Measured properties

AgCl (approximate, for Ag) was studied experimentally, and its Frenkel pair formation energy equals 1.35 eV. AgI (β, for Ag) was studied experimentally, and its Frenkel pair formation energy equals 0.599 eV. As measured, CaF2 (Fm-3m, CaF2 type, for F) is found to have a Frenkel pair formation energy of 2.5 eV. BaF2 (for F, 423 to 773 K) was studied experimentally, and its Frenkel pair formation energy equals 1.86 eV. BaF2 (anion Frenkel, for F) was studied experimentally, and its Frenkel pair formation energy equals 1.9 eV. CaF2 was studied experimentally, and its Frenkel pair formation energy equals 2.8 eV. CaF2 (Fm-3m, fluorite) was studied experimentally, and its Frenkel pair formation energy equals 2.8 eV.